Values from experiment

FeB (orthorhombic, theoretical density) by measurement -> density 6.7 g/cm³
SiO2 (amorphous, silica glass, 298 K) by measurement -> density 2.2 g/cm³
Ga7Ge3Te11 (orthorhombic, calculated from X-ray cell) by measurement -> density 5.7 g/cm³
NH4MgPO4(H2O)6 (struvite, specific gravity) by measurement -> density 1.7 g/cm³
Co3O4 (Fd-3m, spinel, 301 K) by measurement -> density 6.1 g/cm³
IrSb3 (Im-3, 300 K) by measurement -> density 9.3 g/cm³
AgCl by measurement -> density 5.6 g/cm³
La (298 K) by measurement -> density 6.2 g/cm³
Mg (hexagonal) by measurement -> density 1.7 g/cm³
FeTiO3 (ilmenite) by measurement -> density 4.8 g/cm³
SiO2 (β-quartz, high-temperature phase, stable above 573 C) by measurement -> density 2.5 g/cm³
Pr6O11 (printed as relative density) by measurement -> density 6.9 g/cm³
Ca1.01Fe5.36Mg0.71Mn0.01Si1.96P1.98O16 (R-3m, harrisonite) by measurement -> density 4 g/cm³
(Fe0.85Mn0.15)3Al2Si3O12 (Ia-3d, garnet, 298 K) by measurement -> density 4.2 g/cm³
Ti2GaN (hexagonal, from lattice parameters) by measurement -> density 5.8 g/cm³
CsHf2(PO4)3 (X-ray density) by measurement -> density 4.9 g/cm³
Sb (metallic (γ)) by measurement -> density 6.6 g/cm³
Mn0.76Al0.23Fe0.02AlOSiO4 (kanonaite, specific gravity) by measurement -> density 3.4 g/cm³
Fe (Im-3m, δ, solid at melting point, 1809 K) by measurement -> density 7.3 g/cm³
PbFe6(SO4)4(OH)12 (plumbojarosite) by measurement -> density 3.6 g/cm³
CuInSe2 (zincblende, high-temperature phase) by measurement -> density 5.5 g/cm³
MoSi2 by measurement -> density 6.2 g/cm³
CdO (Fm-3m, halite structure, calculated from X-ray cell) by measurement -> density 8.2 g/cm³
CdCr2S4 (Fd-3m, spinel, theoretical full density) by measurement -> density 4.3 g/cm³
Co (listed as specific gravity) by measurement -> density 8.9 g/cm³
CaMg(CO3)2 (R-3, dolomite, 293 K) by measurement -> density 2.8 g/cm³
InI3 (298 K) by measurement -> density 4.7 g/cm³
MgFe(SO4)2(OH)(H2O)7 (P21/c, botryogen, specific gravity) by measurement -> density 2.1 g/cm³
Ni by measurement -> density 8.9 g/cm³
V5Si3 by measurement -> density 5.3 g/cm³
Pb37As50S112 (P21, rathite-II, X-ray density) by measurement -> density 5.3 g/cm³
PbS (rock salt, 300 K) by measurement -> density 7.6 g/cm³